Experimental results

Hg(IO3)2 (Hg 5d, second signal, ionization energy corrected for charging, for Hg) was studied experimentally, and its core-level binding energy equals 15.5 eV.
YBa2Cu3O6.8 (polycrystal, 1s, relative to Fermi level, approximate, for O) was studied experimentally, and its core-level binding energy equals 528 eV.
Au (4f7/2, calibration reference line, for Au) was studied experimentally, and its core-level binding energy equals 84 eV.
As measured, La1.85Ba0.15CuO4 (1s (K), for O) is found to have a core-level binding energy of 528.5 eV.
Ni(OH)2 (2p1/2, for Ni) was studied experimentally, and its core-level binding energy equals 873.6 eV.
As measured, MnBi2Te4 (4f7/2, for Bi) is found to have a core-level binding energy of 157.74 eV.
As measured, NaNO2 (N 1s, referenced to C 1s = 284.6 eV, for N) is found to have a core-level binding energy of 403.6 eV.
Te (4d5/2, from valence band top, for Te) was studied experimentally, and its core-level binding energy equals 40.4 eV.
Pd0.7Ag0.3 (3d5/2, for Pd) was studied experimentally, and its core-level binding energy equals 334.8 eV.
As measured, InSe (In photoelectron line, for In) is found to have a core-level binding energy of 444.8 eV.
CuO (Cu 2p3/2, for Cu) was studied experimentally, and its core-level binding energy equals 933.8 eV.
Ti (Ti 2p3/2, for Ti) was studied experimentally, and its core-level binding energy equals 454.1 eV.
As measured, FeOOH (γ (lepidocrocite), Fe 2p3/2, for Fe) is found to have a core-level binding energy of 712 eV.
Ti2O3 (2p1/2, for Ti) was studied experimentally, and its core-level binding energy equals 462 eV.
As measured, FeS2 (Pa-3, pyrite, 2p3/2, unreacted electrode, for S) is found to have a core-level binding energy of 162.2 eV.
GaN (film, 3d5/2, relative to valence band edge, for Ga) was studied experimentally, and its core-level binding energy equals 17.6 eV.
As measured, Ru (3d5/2, for Ru) is found to have a core-level binding energy of 280.2 eV.
V2O5 (film, orthorhombic, 2p3/2, for V) was studied experimentally, and its core-level binding energy equals 516.8 eV.
PdS2 (Pd 3d5/2, referenced to Pd metal at 335.5 eV, for Pd) was studied experimentally, and its core-level binding energy equals 336.9 eV.
As measured, Al2O3 (γ, 2p, C 1s at 284.8 eV, for Al) is found to have a core-level binding energy of 73.9 eV.
CsI (3s, for I) was studied experimentally, and its core-level binding energy equals 1073.3 eV.
Mg2Cu (2p, for Mg) was studied experimentally, and its core-level binding energy equals 49.5 eV.
Ta (5s, for Ta) was studied experimentally, and its core-level binding energy equals 68.6 eV.
As measured, Ti (L1 (2s), for Ti) is found to have a core-level binding energy of 563.7 eV.